{"formula": "Nb0.3SiV2.7 (Pm-3n, A15)", "source": "experimental", "superconducting temperature [K]": 12.8}
{"formula": "V3Pt (Pm-3n, A-15)", "source": "experimental", "superconducting temperature [K]": 3.2}
{"formula": "V2Zr (rhomb., formed by martensitic transformation)", "source": "experimental", "superconducting temperature [K]": 8.5}
{"formula": "Hg0.8V0.2Ba2Ca2Cu3O8.3 (1223, as synthesised, midpoint, nominal composition)", "source": "experimental", "superconducting temperature [K]": 106}
{"formula": "La1.85Sr0.15CuO4 (T)", "source": "experimental", "superconducting temperature [K]": 38}
{"formula": "Tl2Ba2Ca2Cu3O10 (oxygen excess delta, optimum Tc)", "source": "experimental", "superconducting temperature [K]": 128}
{"formula": "ThSi2 (P6/mmm, β, C32)", "source": "experimental", "superconducting temperature [K]": 2.41}
{"formula": "Ru (bulk, at one atmosphere)", "source": "experimental", "superconducting temperature [K]": 0.5}
{"formula": "LuRuB2 (oP16 (LuRuB2 type))", "source": "experimental", "superconducting temperature [K]": 9.86}
{"formula": "Nb (zero-resistance value)", "source": "experimental", "superconducting temperature [K]": 9.25}
{"formula": "Bi2Sr1.5Ca1.5Cu2O8 (sample-dependent)", "source": "experimental", "superconducting temperature [K]": 70}
{"formula": "BaPt3AuGe12 (filled skutterudite)", "source": "experimental", "superconducting temperature [K]": 7}